Researchers measured MnTe (hexagonal layer Mn lattice) and found that its Néel temperature is 307 K.

Researchers measured MnBr2 and found that its Néel temperature is 2.16 K.

Researchers measured NiO (approximate value) and found that its Néel temperature is 530 K.

Researchers measured DyBa2Cu3O7 (powder, Dy ordering) and found that its Néel temperature is 0.9 K.

When CeSb (first-order transition from paramagnetic to antiferroparamagnetic phase) is measured, the Néel temperature is 16 K.

Researchers measured Nb2Mn4O9 (P-3c1, trigonal) and found that its Néel temperature is 110 K.

Researchers measured CoO (MgO type) and found that its Néel temperature is 292 K.

Researchers measured DyFeO3 (orthorhombic, rare-earth sublattice ordering only, hydrothermal sample) and found that its Néel temperature is 4.5 K.

When HoFeO3 (Fe ordering, for Fe) is measured, the Néel temperature is 647 K.

Researchers measured Ba2NiF6 (I4/mmm, tetragonal) and found that its Néel temperature is 93 K.

Researchers measured Cs2FeF5(H2O) (Cmcm) and found that its Néel temperature is 2.4 K.

When BaFeO4 (approximate, broad inflection) is measured, the Néel temperature is 10 K.

When NdCrO3 (perovskite) is measured, the Néel temperature is 224 K.

Researchers measured MnSb2Te4 (antiferromagnetic samples; others reported ferromagnetic) and found that its Néel temperature is 19 K.

When NiCl2 (hexagonal layer magnetic ion lattice) is measured, the Néel temperature is 50 K.

When ErRu2Si2 is measured, the Néel temperature is 5.5 K.

When MnO is measured, the Néel temperature is 117.9 K.

Researchers measured TbP (Fm-3m, rocksalt, first-order transition to type II antiferromagnet) and found that its Néel temperature is 7.3 K.

When GdCo2Ge2 (I4/mmm) is measured, the Néel temperature is 40 K.

When CaFeSi2O6 (hedenbergite) is measured, the Néel temperature is 38 K.

Researchers measured GdMo6S8 and found that its Néel temperature is 0.8 K.

When MnTiO3 (R-3, ilmenite, impure melt-grown crystal, from Brillouin fit to resonance data) is measured, the Néel temperature is 66 K.

Researchers measured TaFe2 and found that its Néel temperature is 30 K.

Researchers measured YVO3 (perovskite, onset of C-type order; changes to G-type at 77 K) and found that its Néel temperature is 115 K.